Reported measurements

compound & method & optical gap [eV] \\
\hline
Cu2FeSnS4 (I-42m, film, stannite, sol-gel, sulfurized, no stabilizer, Cu-poor and Fe-rich by EDS, UV-Vis Tauc plot) & experiment & 1.48 \\
AgGaGeS4 (300 K) & experiment & 2.84 \\
TiO2 (I41/amd, polycrystal, anatase, indirect allowed Tauc plot, doped with 0.22 at% Fe, hollow fibres calcined at 450 C, diffuse reflectance Tauc plot, 298 K) & experiment & 2.92 \\
Si (amorphous, film, hydrogenated) & experiment & 1.75 \\
WO3 (amorphous, film, CVD film as-deposited, unchanged by 400 C anneal, indirect allowed, UV-VIS spectrophotometry) & experiment & 3.1 \\
SiC (P63mc, 6H, exciton energy gap, indirect, 2 to 8 K) & experiment & 3.02 \\
Ga2Se3 (optical, 300 K) & experiment & 1.9 \\
ZrO2 (film, monoclinic, calcined at 550 °C) & experiment & 5.7 \\
Cu2FeSnS4 (I-42m, film, stannite, sol-gel with monoethanolamine stabilizer, sulfurized, UV-Vis Tauc plot) & experiment & 1.3 \\
Cu2ZnGeS4 & experiment & 2.04 \\
KIO3 (optical absorption edge, 298 K) & experiment & 4.02 \\
CuAlSe2 (77 K) & experiment & 2.72 \\